- Ti (polycrystal, β, high-energy term of two-exponential fit, for P, 1218 to 1873 K): activation energy of diffusion (measured) 56.5 kcal/mol
- Fe0.999994Bi0.000006 (for Fe, 1023 to 1163 K): activation energy of diffusion (measured) 66.23 kcal/mol
- Pb0.26Tl0.74 (for Pb): activation energy of diffusion (measured) 26.82 kcal/mol
- Sb (for Sb, in the basal plane, 773 to 903 K): activation energy of diffusion (measured) 35.8 kcal/mol
- Al0.555Ni0.445 (for Co, 1323 to 1623 K): activation energy of diffusion (measured) 47.1 kcal/mol
- V (Im-3m, bcc, for V, 1633 to 2103 K): activation energy of diffusion (measured) 94.14 kcal/mol
- Nb0.15Ti0.85 (polycrystal, for U, 1173 to 1673 K): activation energy of diffusion (measured) 48 kcal/mol
- Ge (self-diffusion, for Ge): activation energy of diffusion (measured) 68 kcal/mol
- Fe (polycrystal, α, for K, 773 to 1073 K): activation energy of diffusion (measured) 42.3 kcal/mol
- Sn (for Cd, along c, 463 to 498 K): activation energy of diffusion (measured) 28.2 kcal/mol
- Ti (polycrystal, β, for U, 1188 to 1298 K): activation energy of diffusion (measured) 32.9 kcal/mol
- Au0.64Ni0.36 (63Ni tracer, for Ni, 1146 to 1193 K): activation energy of diffusion (measured) 49.1 kcal/mol
- W (for N, 1273 to 2073 K): activation energy of diffusion (measured) 35.8 kcal/mol
- Fe0.918Si0.082 (polycrystal, for Fe, 1073 to 1573 K): activation energy of diffusion (measured) 50.9 kcal/mol
- NaAlSi2O6(H2O) (analcime, intracrystalline water self-diffusion, near saturation, for H2O): activation energy of diffusion (measured) 17 kcal/mol
- Fe (with 0.012% Sn, for Fe, 1323 to 1623 K): activation energy of diffusion (measured) 66.5 kcal/mol
- MgO (for Be, 1273 to 1973 K): activation energy of diffusion (measured) 36.8 kcal/mol
- Nb0.75Ta0.25 (chemical interdiffusion, for Nb, 2273 to 2653 K): activation energy of diffusion (measured) 82 kcal/mol
- Co0.806Ni0.194 (for Co, 1436 to 1666 K): activation energy of diffusion (measured) 65.9 kcal/mol
- Ge (for Cu, 1023 to 1173 K): activation energy of diffusion (measured) 4.1 kcal/mol
- ThO2 (Fm-3m, ceramic, fluorite, lattice diffusion, >98% dense, for Pa): activation energy of diffusion (measured) 75.4 kcal/mol
- U (Im-3m, γ, for Nb, 1053 to 1353 K): activation energy of diffusion (measured) 39.7 kcal/mol
- Ag0.7Zn0.3 (110Ag tracer, for Ag, 773 to 973 K): activation energy of diffusion (measured) 36 kcal/mol
- CaSiO3 (α, preliminary data, for Ca): activation energy of diffusion (measured) 112 kcal/mol